Reported measurements

Q: What melting point has been measured for Ca2SiO4 (α)?
A: 2180 °C.

Task: give the experimental result for Rh.
Answer: melting point 1962 °C

Task: give the experimental result for SiO.
Answer: melting point 1710 °C

Q: What melting point has been measured for KHSi2O5?
A: 515 °C.